## H2Pt(OH)6 (monoclinic)
Experimental results
unit cell: a = 8.47 Å, b = 7.2 Å, c = 7.45 Å

## NaVO3 (α, monoclinic)
Experimental results
unit cell: a = 10.53 Å, b = 9.46 Å, c = 5.86 Å

## SrNdFeO4 (I4/mmm, powder, K2NiF4 type)
Experimental results
unit cell: a = 3.83 Å

## YFe11TiN0.8 (I4/mmm, ThMn12 type)
Experimental results
unit cell: a = 8.62 Å

## Fe3O4 (Fd-3m, spinel)
Experimental results
unit cell: a = 8.41 Å

## HZr2(PO4)3 (rhombohedral)
Experimental results
unit cell: a = 8.8 Å, c = 23.23 Å

## VH0.82 (β, body-centred tetragonal)
Experimental results
unit cell: a = 3 Å, c = 3.31 Å

## C (film, graphene, epitaxial on Si-face SiC)
Experimental results
unit cell: a = 2.49 Å

## RbGeH3 (Fm-3m, NaCl type)
Experimental results
unit cell: a = 7.52 Å

## Ba(Ca0.5U0.5)O3 (Fm-3m, (NH4)3FeF6 type)
Experimental results
unit cell: a = 8.67 Å

## Cs2NaHoBr6 (Fm-3m, elpasolite (cubic K2NaAlF6 type))
Experimental results
unit cell: a = 11.29 Å

## TbOF (R-3m, rhombohedral)
Experimental results
unit cell: a = 3.84 Å, c = 19.15 Å

## Tl5.5Zn3.25Al12Si12O48 (Pm-3m, zeolite A)
Experimental results
unit cell: a = 12.09 Å

## P14Pd72Tl14 (P4/mmm, powder, AsPd5Tl type)
Experimental results
unit cell: a = 3.94 Å, c = 6.98 Å

## TcTe2 (monoclinic)
Experimental results
unit cell: a = 12.52 Å, b = 7.02 Å, c = 13.83 Å

## Al2(SeO3)3(H2O)6 (P31c)
Experimental results
unit cell: a = 8.8 Å, c = 10.71 Å